Measured properties

Researchers measured Mo6Se4.8Te3.2 (Chevrel phase) and found that its superconducting temperature is 2.7 K.
Researchers measured URu2Si2 (tetragonal) and found that its superconducting temperature is 1.5 K.
Researchers measured Cu1.5Mo4.5S6 (Chevrel phase) and found that its superconducting temperature is 10.3 K.
Researchers measured SnAl0.5Mo5S6 (Chevrel) and found that its superconducting temperature is 14.2 K.
Researchers measured LaBa1.6Ca0.4Cu3O7 (polycrystal, La-123, perovskite-related, oxygen content 7+delta) and found that its superconducting temperature is 75.5 K.
Researchers measured YBa2Cu2.8Fe0.2O6.87 (polycrystal) and found that its superconducting temperature is 34 K.
When La2CuO4.03 is measured, the superconducting temperature is 39 K.
Researchers measured La1.7Er0.1Sr0.2CuO4 (onset, oxygen content 4-y) and found that its superconducting temperature is 35 K.
Researchers measured Pb (film, evaporated layer 0.6-1.6 um thick) and found that its superconducting temperature is 7.3 K.
Researchers measured Bi2Sr2Ca2Cu3O10 (orthorhombic, often with a small Pb addition) and found that its superconducting temperature is 110 K.
Researchers measured Zr (α) and found that its superconducting temperature is 0.73 K.
When Ta34Nb33Hf8Zr14Ti11 (bcc, arc melted, nominal composition) is measured, the superconducting temperature is 7.3 K.
Researchers measured FeSe0.5Te0.5 (approximate) and found that its superconducting temperature is 14 K.
When Tl2Ba2CaCu2O8 (nominal oxygen content) is measured, the superconducting temperature is 119 K.
Researchers measured MoC (Fm-3m, fcc (B1), metastable, rapidly quenched) and found that its superconducting temperature is 14.3 K.
Researchers measured YBa2Cu3O7 (film, zero resistance; oxygen content 7-x, x not stated; Cu-rich film on MgO) and found that its superconducting temperature is 80.7 K.